Experimental results

Measurements on Sn (Fd-3m, grey tin, diamond, standard enthalpy of atomisation) yield a cohesive energy of 303.5 kJ/mol.

By experiment, one obtains for Tb (hexagonal, heat of sublimation, 298 K) a cohesive energy of 395 kJ/mol.

Measurements on Cu (enthalpy of atomisation at 25 C, 298 K) yield a cohesive energy of 339 kJ/mol.

Measurements on Os (atomisation enthalpy at 298 K, 298 K) yield a cohesive energy of 791 kJ/mol.

By experiment, one obtains for Sm (rhombohedral, sublimation enthalpy, 298 K) a cohesive energy of 220.8 kJ/mol.

Measurements on Mo (enthalpy of atomization at room temperature, 298 K) yield a cohesive energy of 659 kJ/mol.

By experiment, one obtains for Rb (enthalpy of atomisation at 298 K, not 0 K, 298 K) a cohesive energy of 80.9 kJ/mol.

By experiment, one obtains for Ge (heat of atomization at 298 K, 298 K) a cohesive energy of 372 kJ/mol.